Laboratory data

| formula | standard entropy [cal/(mol K)], measured |
|---|---|
| N2O5 (solid, 298 K) | 42.6 |
| KMg3AlSi3O10F2 (298 K) | 75.9 |
| LaSe (298 K) | 19.4 |
| NiAl (298 K) | 12.93 |
| Li3AlF6 (B, 298 K) | 44.907 |
| TeO2 (tellurite, orthorhombic, 298 K) | 16.8 |
| UO2F2 (298 K) | 32.4 |
| K3PO4 (298 K) | 50.6 |
| NiAl3 (orthorhombic, 298 K) | 26.45 |
| S (rhombic, 298 K) | 7.6 |
| Ag (298 K) | 10.2 |
| UO2 (Fm-3m, fluorite, 298.15 K) | 18.41 |
| MnO (Fm-3m, manganosite, 298.15 K) | 14.27 |
| RbBr (Fm-3m, NaCl type, 298 K) | 26 |
| MoS2 (298 K) | 15.1 |
| In2S3 (SOL-A, 298 K) | 39.1 |
| Nd2O3 (measured from 16 K, estimated entropy below, 298.15 K) | 36.92 |
| KMg3AlSi3O10F2 (298 K) | 80.3 |
| Ni3S2 (298 K) | 32 |
| SiC (β, cubic, 298 K) | 3.97 |
| AlO(OH) (diaspore, 298 K) | 8.43 |
| Mn(OH)2 (amorphous, precipitated, 298.15 K) | 23.7 |
| TlBr (298 K) | 28.9 |
| CoCr2O4 (298 K) | 30.3 |